By experiment, one obtains for HgTe (F-43m, polycrystal, 5.4e+17 carriers per cm³, zincblende, Hall, 373 K) an electron mobility of 1.55 m²/(V s).